composition	heat capacity (experimental) [J/(mol K)]
AsI3 (298 K)	106